W (bcc, tension along [111], derived from measured elastic constants, along [111], 298 K) by measurement -> Poisson's ratio 0.29
Au (cubic, 298 K) by measurement -> Poisson's ratio 0.43
Si3N4 (hexagonal) by measurement -> Poisson's ratio 0.22
Dy (polycrystal, 300 K) by measurement -> Poisson's ratio 0.27
SiO2 (amorphous, fused silica, Corning 7940) by measurement -> Poisson's ratio 0.17
ZnS by measurement -> Poisson's ratio 0.32
Al (Fm-3m, α-Al, fcc) by measurement -> Poisson's ratio 0.34
Mg by measurement -> Poisson's ratio 0.33
PbCl2 (orthorhombic, Hill average of single-crystal constants, 298 K) by measurement -> Poisson's ratio 0.34
W (1773 K) by measurement -> Poisson's ratio 0.3
ZnSe by measurement -> Poisson's ratio 0.29
Li by measurement -> Poisson's ratio 0.36
H2O (ice) by measurement -> Poisson's ratio 0.36
B4C (ceramic, hot pressed, porosity <5%, 296 K) by measurement -> Poisson's ratio 0.2
Si (p-type, along [111], 298 K) by measurement -> Poisson's ratio 0.18
Tl by measurement -> Poisson's ratio 0.41
SiO2 (amorphous, 298 K) by measurement -> Poisson's ratio 0.17
Ho (derived from other measured elastic data) by measurement -> Poisson's ratio 0.26
Au (polycrystal, commercially pure, 298 K) by measurement -> Poisson's ratio 0.42
Zr (α) by measurement -> Poisson's ratio 0.35
Fe (isotropic aggregate, 293 K) by measurement -> Poisson's ratio 0.29
Ta (fiber) by measurement -> Poisson's ratio 0.34
Mo (treated as isotropic solid) by measurement -> Poisson's ratio 0.3
Cu by measurement -> Poisson's ratio 0.34